Values from experiment

Measurements on Eu0.92Ba0.08S yield a Curie temperature of 13 K.
By experiment, one obtains for SmNi3CoB a Curie temperature of 90 K.
Measurements on Co2Zr0.85Al1.15 (Fm-3m, polycrystal, L21 Heusler) yield a Curie temperature of 188 K.
By experiment, one obtains for Fe(ReO4)2 a Curie temperature of 8.5 K.
By experiment, one obtains for LaMnO3 (stoichiometric, weak ferromagnetism of antiferromagnet, coincides with Néel temperature) a Curie temperature of 150 K.
Measurements on Sc0.76In0.24 (approximate maximum within narrow ferromagnetic composition range) yield a Curie temperature of 7 K.
Measurements on PdF2 (P42/mnm, rutile, weak ferromagnetism, approximate) yield a Curie temperature of 217 K.
By experiment, one obtains for Dy (from antiferromagnetic phase) a Curie temperature of 85 K.
Measurements on Co2TiSn (Heusler) yield a Curie temperature of 370 K.
By experiment, one obtains for Dy0.8Er0.2Al2 (in 19 kOe field) a Curie temperature of 61 K.
Measurements on NiMn2O4 (approximate) yield a Curie temperature of 100 K.
Measurements on Y3Fe5O12 yield a Curie temperature of 550 K.
By experiment, one obtains for Y2.4Ca0.6Fe4.4V0.3In0.3O12 a Curie temperature of 460 K.
Measurements on Sm1.5Gd0.5Fe16CoN2.9 (R-3m, powder, Th2Zn17 type) yield a Curie temperature of 881 K.
By experiment, one obtains for La0.595Pr0.255K0.15MnO3 a Curie temperature of 183 K.
By experiment, one obtains for Cr2S3 (trigonal) a Curie temperature of 110 K.